{"formula": "Ni(NH3)6I2 (Fm-3m, K2PtCl6 type (J1_1))", "source": "lab-measured", "unit cell": "a = 10.9 Å"}
{"formula": "Mg5Ga2 (D8g)", "source": "lab-measured", "unit cell": "a = 13.72 Å, b = 7 Å, c = 6.02 Å"}
{"formula": "Pb2O(CrO4) (phoenicochroite)", "source": "lab-measured", "unit cell": "a = 14 Å, b = 5.67 Å, c = 7.14 Å"}
{"formula": "Cu3Pt (cP4)", "source": "lab-measured", "unit cell": "a = 3.68 Å"}
{"formula": "Mo2B5 (R-3m, Mo2B5 type)", "source": "lab-measured", "unit cell": "a = 3.01 Å, c = 20.94 Å"}
{"formula": "Co2MnSi (Fm-3m, L2_1 Heusler)", "source": "lab-measured", "unit cell": "a = 5.65 Å"}
{"formula": "MnSO4(H2O)5 (jokokuite)", "source": "lab-measured", "unit cell": "a = 6.37 Å, b = 10.77 Å, c = 6.13 Å"}
{"formula": "Na0.2002Ca0.7998Mg0.4270Fe0.5730Si2O6 (pyroxene, synthetic)", "source": "lab-measured", "unit cell": "a = 9.76 Å, b = 8.94 Å, c = 5.26 Å"}
{"formula": "Na3NdSi6O15(H2O)2", "source": "lab-measured", "unit cell": "a = 7.38 Å, b = 30.83 Å, c = 7.12 Å"}
{"formula": "Tl2Ba2Ca2Cu3O10 (Tl-2223)", "source": "lab-measured", "unit cell": "c = 35.9 Å"}
{"formula": "Co(NH3)5(H2O)(SO4)I (Fm-3m, K2PtCl6 type)", "source": "lab-measured", "unit cell": "a = 10.62 Å"}
{"formula": "Nd2Ce2O7 (ceramic, C-type rare earth structure)", "source": "lab-measured", "unit cell": "a = 10.99 Å"}